Reported measurements

composition & method & refractive index \\
\hline
(NH4)2SO4 (at 589 nm, least principal value, 353 K) & experiment & 1.5178 \\
(NH4)2Ca(SO4)2(H2O) (at 589 nm, koktaite, least principal value) & experiment & 1.524 \\
NaAlO2 (Pna21, at 589 nm, orthorhombic, greatest principal value) & experiment & 1.58 \\
K3Eu(Si2O7) (type A, along c) & experiment & 1.709 \\
Cr2O3 (R-3c, at 589 nm, trigonal) & experiment & 2.5 \\
BaMgF4 (at 1064 nm, along c) & experiment & 1.4604 \\
Mg(OH)2 (at 589 nm, middle principal value) & experiment & 1.584 \\
KIO3 (at 589 nm, triclinic, greatest principal value, 298 K) & experiment & 1.8343 \\
Na2HPO4(H2O)12 (at 589 nm, least principal value) & experiment & 1.4348 \\
AlPO4 (at 2600 nm, in the basal plane, 298 K) & experiment & 1.4928 \\
KFe(SO4)2(H2O)12 (at 656 nm, alum, relative to air, 280 to 284 K) & experiment & 1.4784 \\
Na8Al6Si6O24(SO4) (at 589 nm, nosean, sodalite type) & experiment & 1.495 \\
Gd2SiO5 (P21/c, monoclinic P21/c) & experiment & 1.85 \\
Ag (at 633 nm) & experiment & 0.0562 \\
Al2O3 (at 300 nm, in the basal plane, 298 K) & experiment & 1.8147 \\
AlP (F-43m, zincblende, approximate, visible range) & experiment & 2.85 \\
CaAl2Si2O8(H2O)4 (at 589 nm, gismondine, mean refractive index) & experiment & 1.54 \\
ZnO (film, at 632.8 nm, hexagonal) & experiment & 1.93 \\
K0.905Na0.071Ca0.024Al1.024Si2.976O8 (at 589 nm, orthoclase, least principal value) & experiment & 1.5188 \\
Mg1.2Fe0.8SiO4 (Pnma, at 589 nm, olivine, middle principal value) & experiment & 1.735 \\
Al2O3 (R-3c, at 5000 nm, sapphire, in the basal plane) & experiment & 1.622 \\
CoSiF6(H2O)6 (at 589 nm, trigonal, along c) & experiment & 1.387 \\
MgF2 (amorphous, film) & experiment & 1.38 \\
Ca4Al2O6(SO4)(H2O)12 (at 589 nm, monosulphate 12-hydrate, hexagonal, along c) & experiment & 1.488 \\
Ni(NH3)4(NO2)2 (middle principal value) & experiment & 1.598 \\
InP (at 10000 nm, 297 K) & experiment & 3.05 \\
NaGaGe3O8 (at 589 nm, feldspar, greatest principal value) & experiment & 1.654 \\
Al2O3 (at 589 nm, corundum, star sapphire) & experiment & 1.76 \\
Na8Al6Si6O24Cl2 (at 589 nm, sodalite, natural mineral, Bolivia) & experiment & 1.4837 \\
CaCO3 (at 589 nm, calcite, along c) & experiment & 1.49 \\
NaI (Tl-activated) & experiment & 1.7 \\
Na1.6Li0.3Al10.7O17 (β''-alumina, in the basal plane) & experiment & 1.687 \\